Measured properties

Experiments find that Ge (acceptor, ionization energy, for Cu) has a defect level above the valence band of 0.042 eV.
Experiment gives Si (+/++ transition, emission activation energy, for tin-vacancy pair) a defect level above the valence band of 0.07 eV.
Experiments find that Si (boron-doped p-type, after room-temperature electron irradiation, before annealing, for divacancy) has a defect level above the valence band of 0.19 eV.
Experiments find that GaAs (acceptor, for Ge, 12 to 300 K) has a defect level above the valence band of 0.038 eV.
Experiment gives GaN (acceptor, approximate, from broad PL band assuming conduction band to acceptor recombination, for Hg) a defect level above the valence band of 0.4 eV.
Experiment gives Si (acceptor, substitutional, for B) a defect level above the valence band of 0.044 eV.
Experiments find that Ge (donor, +/0, substitutional, for Au) has a defect level above the valence band of 0.04 eV.
Experiment gives GaAs (acceptor (-/0), muonium at tetrahedral interstitial T site, for Mu) a defect level above the valence band of 0.54 eV.